Measurements on Si ((110) face, with CoSi2) yield a Schottky barrier for electrons of 0.7 eV. Measurements on InP ((110) face, n-type, chemically etched surface, with Ag, 300 K) yield a Schottky barrier for electrons of 0.55 eV. Measurements on Si ((111) face, flat-band barrier, vacuum-cleaved surface, with Al) yield a Schottky barrier for electrons of 0.7 eV. By experiment, one obtains for Si (n-type, PtSi formed by annealing at 300 C or higher, with PtSi, 298 K) a Schottky barrier for electrons of 0.85 eV. Measurements on CdS (chemically prepared surface, with Ag, 300 K) yield a Schottky barrier for electrons of 0.35 eV. By experiment, one obtains for GaN (with Ti) a Schottky barrier for electrons of 0.63 eV. By experiment, one obtains for Si ((111) face, flat-band, (1x1) interface structure, n-type 1.7e15 cm-3, with Ag, 298 K) a Schottky barrier for electrons of 0.78 eV. By experiment, one obtains for SiC (P63mc, 4H, n-type, contact annealed 200 C, with Pt) a Schottky barrier for electrons of 1.7 eV. Measurements on Si (n-type Si; silicide contact formed by depositing Pd20W80 alloy at 100 C, unannealed, with Pd2Si) yield a Schottky barrier for electrons of 0.74 eV. Measurements on SiC (P63mc, 4H, approximate, annealed at 550 C, with Ni, 300 to 673 K) yield a Schottky barrier for electrons of 1.5 eV. By experiment, one obtains for SiC (P63mc, 4H, effective barrier, inhomogeneous contact, unannealed, with Au, 50 to 300 K) a Schottky barrier for electrons of 0.98 eV. By experiment, one obtains for GaN (n-GaN, (NH4)2S treated, Au-capped Pt, effective barrier, ideality factor 1.3-1.8, with Pt) a Schottky barrier for electrons of 0.83 eV.